formula	Curie temperature (experimental) [°C]
Mg1.2Fe1.7Nb0.1O4 (Fd-3m, ceramic, spinel, slowly cooled from 1200 C)	307
La0.19Lu0.84Y0.99Pb0.01Ca0.97Ge0.97Fe4.02Pt0.01O12 (film, garnet, ferrimagnetic Néel temperature)	191.5
Ni50.4Mn27.2Ga22.5	102
MnAlGe	245
Mg1.3Fe1.4V0.3O4 (Fd-3m, spinel, quenched from 850 C)	158
Y1.1Sm0.3Lu0.7Ca0.9Fe4.1Ge0.9O12 (Ia-3d, film, garnet)	200
Gd2Co17 (P63/mmc, Th2Ni17 type, main phase of as-cast RCo7 alloy)	928
MgFe2O4 (Fd-3m, polycrystal, spinel, quenched)	380
Ni0.8041Fe0.1557Cr0.0401	421
Ba2Fe30O46 (X-type hexaferrite)	400
Fe (Im-3m, bcc)	765
NiFe1.5Al0.5O4 (slowly cooled from 1400 C)	385
Fe2O3 (maghemite (γ))	675
Pr2Fe14B (tetragonal)	289
Fe0.651Ni0.349 (composition converted from nominal wt% Ni)	250
Fe3O4 (Fd-3m, magnetite, inverse spinel)	580
Fe0.65Ni0.35 (nominal Fe-36% Ni, taken as weight percent)	260
CrO2 (P42/mnm, rutile)	113.5
MnAg5Al (approximate composition and value)	360
Pt0.557Cr0.443 (ordered fcc, 17.5 wt% Cr, approximate)	850
SrFe12O19 (ceramic, hexagonal, approximate value)	460
MnFe2O4 (jacobsite)	310
Ni0.57Pd0.43 (polycrystal, composition percent assumed atomic)	270
Fe (approximate representative value)	770
Co0.909Ti0.091 (7.5 wt% Ti, furnace-cooled, solid solubility limit)	900
Fe0.65Ni0.35	232
Cu0.5Fe2.5O4	390
Pr2(Fe0.8Co0.2)14B (polycrystal, nanocrystalline ribbon)	485
BaFe12O19 (film, M-type hexaferrite, measured in 8.0 kOe field)	448
Fe (bcc)	768
MnAu4 (ordered tetragonal)	58.7
Fe0.799Ni0.009S (pyrrhotite, natural, shocked, vacancy-disordered)	357